Laboratory data

GaN (acceptor, approximate, from broad PL band assuming conduction band to acceptor recombination, for Zn) by measurement -> defect level above the valence band 0.34 eV
Si (acceptor ionisation energy, for In) by measurement -> defect level above the valence band 0.16 eV